Experimental results

LiNbO3 (at 632.8 nm, 3m, r22, clamped, congruent Li/Nb=0.972) | measured | Pockels coefficient 3.4 pm/V